{"formula": "U3O8", "source": "measured", "density [kg/m³]": 8390}
{"formula": "Na2SO4(H2O)10 (298 K)", "source": "measured", "density [kg/m³]": 1460}
{"formula": "H2O (ice)", "source": "measured", "density [kg/m³]": 897}
{"formula": "Ni (typical approximate value)", "source": "measured", "density [kg/m³]": 8900}
{"formula": "Zn2SiO4 (R-3, willemite, 293 K)", "source": "measured", "density [kg/m³]": 4250}
{"formula": "C (graphite, 293 K)", "source": "measured", "density [kg/m³]": 2230}
{"formula": "Sn (white, 293 K)", "source": "measured", "density [kg/m³]": 7300}
{"formula": "(Mg0.85Fe0.11)2SiH0.16O4 (Fd-3m, ringwoodite, 298 K)", "source": "measured", "density [kg/m³]": 3650}
{"formula": "CaF2 (Mn-doped phosphor)", "source": "measured", "density [kg/m³]": 3180}
{"formula": "SiO2 (amorphous, silica glass, 800 K)", "source": "measured", "density [kg/m³]": 2190}
{"formula": "Al (fcc)", "source": "measured", "density [kg/m³]": 2690}
{"formula": "NbB2 (hexagonal)", "source": "measured", "density [kg/m³]": 7000}